Laboratory data

| compound | unit cell, experimental |
|---|---|
| (NH4)2LiBi(NO2)6 (J2_1 or related) | a = 10.65 Å |
| Ba10Ti0.6Ta7.52O30 (P63/mmc, 10H perovskite) | a = 5.806 Å, c = 23.86 Å |